Experimental results

Q: What Young's modulus has been measured for Cu6Sn5 (hexagonal, compression axis 33 degrees from c-axis, along 33° from c, 298 K)?
A: 129 GPa.

Q: What Young's modulus has been measured for P (Cmce, black phosphorus, suspended thin exfoliated strips (phosphorene), along zigzag)?
A: 58.6 GPa.